Reported measurements

By experiment, one obtains for Nb3Sn (inversion assumes constant electronic density of states, tunnelling) an electron–phonon coupling constant of 1.7.

Measurements on Zr (from Tc with mu* = 0.13, McMillan) yield an electron–phonon coupling constant of 0.45.

Measurements on V (from measured Tc and Debye temperature with mu* = 0.1, McMillan) yield an electron–phonon coupling constant of 0.538.

By experiment, one obtains for Pb0.8Bi0.2 (tunnelling) an electron–phonon coupling constant of 1.88.

Measurements on Ir (Fm-3m, fcc) yield an electron–phonon coupling constant of 0.35.

By experiment, one obtains for NbC an electron–phonon coupling constant of 0.61.

By experiment, one obtains for Mg0.70Zn0.24Ga0.06 (amorphous) an electron–phonon coupling constant of 0.302.

By experiment, one obtains for Zn an electron–phonon coupling constant of 0.48.

By experiment, one obtains for Mo61Ru39 (P42/mnm, σ, Coulomb pseudopotential taken as 0.13, McMillan) an electron–phonon coupling constant of 0.64.

Measurements on W (McMillan) yield an electron–phonon coupling constant of 0.28.

Measurements on W (empirical value) yield an electron–phonon coupling constant of 0.29.

By experiment, one obtains for Ga (from Tc and Debye temperature, mu* = 0.1, McMillan) an electron–phonon coupling constant of 0.4.

Measurements on Nb0.3Mo0.7 (Im-3m, bcc, McMillan) yield an electron–phonon coupling constant of 0.29.

Measurements on Nb0.5Zr0.5 (Im-3m, bcc, McMillan) yield an electron–phonon coupling constant of 0.88.

By experiment, one obtains for Cd3Mg (ordered hcp, approximate, from point-contact EPI function) an electron–phonon coupling constant of 0.33.

By experiment, one obtains for Nb (fully oxidized Al barrier junction, tunnelling) an electron–phonon coupling constant of 1.03.

Measurements on Cu (average over Fermi surface) yield an electron–phonon coupling constant of 0.13.

Measurements on La0.75Al0.25 (amorphous, mu* = 0.13, Debye temperature estimated, melt-spun, McMillan) yield an electron–phonon coupling constant of 0.77.

Measurements on Be (crystalline state) yield an electron–phonon coupling constant of 0.24.

By experiment, one obtains for Mo0.5Re0.5 (bcc, from measured Tc with mu* = 0.13, McMillan) an electron–phonon coupling constant of 0.85.

By experiment, one obtains for V3Sn (Pm-3n, A-15) an electron–phonon coupling constant of 0.61.

By experiment, one obtains for Cu (film, from relaxation rate using literature mean-square phonon frequency, 298 K) an electron–phonon coupling constant of 0.08.

By experiment, one obtains for V3Ge (Pm-3n, A-15) an electron–phonon coupling constant of 0.7.

By experiment, one obtains for Ta0.17Nb0.33Hf0.17Zr0.17Ti0.17 (assuming Coulomb pseudopotential 0.13, McMillan) an electron–phonon coupling constant of 0.9.